Measured properties

Measurements on GaSb (F-43m, 3e+18 carriers per cm³, zincblende, n-type, Te-doped, 300 K) yield an elastic constant C44 of 43 GPa.
By experiment, one obtains for Si (4 K) an elastic constant C44 of 80 GPa.
Measurements on Pd yield an elastic constant C44 of 72 GPa.
Measurements on KBr (Fm-3m, rocksalt) yield an elastic constant C44 of 5.2 GPa.
Measurements on Cu2O yield an elastic constant C44 of 12 GPa.
By experiment, one obtains for AlN (hexagonal, 298 K) an elastic constant C44 of 118 GPa.
Measurements on RbBr (295 K) yield an elastic constant C44 of 3.8 GPa.
Measurements on Ge (adiabatic, 298 K) yield an elastic constant C44 of 67 GPa.
By experiment, one obtains for (ZrO2)0.8448(Y2O3)0.1552 (cubic, 293 K) an elastic constant C44 of 66 GPa.
Measurements on LiI (cubic, 298 K) yield an elastic constant C44 of 14 GPa.
By experiment, one obtains for Ag (293 K) an elastic constant C44 of 45 GPa.
By experiment, one obtains for Mo (293 K) an elastic constant C44 of 109 GPa.